Experimental results

Os (hcp, 300 K) was studied experimentally, and its thermal conductivity equals 88 W/(m K).

Ti1.031S2 (polycrystal, lattice part, out-of-plane direction of sintered sample, along c, 660 K) was studied experimentally, and its thermal conductivity equals 1.3 W/(m K).

As measured, BeO (300 K) is found to have a thermal conductivity of 370 W/(m K).

BeO (ceramic, fully dense, 298 K) was studied experimentally, and its thermal conductivity equals 270 W/(m K).

Zn (373 K) was studied experimentally, and its thermal conductivity equals 107 W/(m K).

As measured, Cu (electrolytic copper, 273 K) is found to have a thermal conductivity of 393 W/(m K).

As measured, Ag (298 K) is found to have a thermal conductivity of 426.6 W/(m K).

As measured, Ag (173 K) is found to have a thermal conductivity of 430 W/(m K).

As measured, Cu (100 K) is found to have a thermal conductivity of 482 W/(m K).

ZnS (multispectral grade, hot isostatically pressed, 298 K) was studied experimentally, and its thermal conductivity equals 27 W/(m K).

Rh (solid at the melting point, 2237 K) was studied experimentally, and its thermal conductivity equals 110 W/(m K).

As measured, V2AlC (lattice part, Wiedemann-Franz electronic part subtracted, 298 K) is found to have a thermal conductivity of 19 W/(m K).

Ag (100 K) was studied experimentally, and its thermal conductivity equals 444 W/(m K).

As measured, Mo (800 K) is found to have a thermal conductivity of 118 W/(m K).

As measured, Ag (very pure, 83 K) is found to have a thermal conductivity of 460 W/(m K).

C (graphite, pyrolytic, along c, 303 K) was studied experimentally, and its thermal conductivity equals 5.6 W/(m K).

As measured, Gd (298 K) is found to have a thermal conductivity of 8.4 W/(m K).

As measured, PbSe (Fm-3m, 1.5e+20 carriers per cm³, rock-salt, total, n-type, Sb-doped, 300 K) is found to have a thermal conductivity of 5.08 W/(m K).

Bi0.975Cu0.975SeO (total, Bi-Cu dual vacancies, 750 K) was studied experimentally, and its thermal conductivity equals 0.37 W/(m K).

As measured, BN (ceramic, hexagonal, hot-pressed, perpendicular to pressing direction, 573 K) is found to have a thermal conductivity of 28.9 W/(m K).

H2O (ice, 273 K) was studied experimentally, and its thermal conductivity equals 2.18 W/(m K).

As measured, CaCO3 (R-3c, calcite, along c, 300 K) is found to have a thermal conductivity of 5.4 W/(m K).

KH2PO4 (tetragonal, in the basal plane, 315 K) was studied experimentally, and its thermal conductivity equals 1.34 W/(m K).

As measured, Re (298 K) is found to have a thermal conductivity of 47.96 W/(m K).

TiO2 (polycrystal, sample density 4.157 g/cm3, 300 K) was studied experimentally, and its thermal conductivity equals 8.4 W/(m K).

Si3N4 (ceramic, 1273 K) was studied experimentally, and its thermal conductivity equals 15 W/(m K).

Cu (Fm-3m, fcc, 293 K) was studied experimentally, and its thermal conductivity equals 393 W/(m K).

H2O (P63/mmc, ice Ih, 253.15 K) was studied experimentally, and its thermal conductivity equals 2.45 W/(m K).

CdS (impurities at least 1e16 cm-3, along c, 150 K) was studied experimentally, and its thermal conductivity equals 43 W/(m K).

Re (573 K) was studied experimentally, and its thermal conductivity equals 44 W/(m K).

As measured, Pb (commercial purity) is found to have a thermal conductivity of 34.6 W/(m K).

As measured, Pb (approximate value) is found to have a thermal conductivity of 36 W/(m K).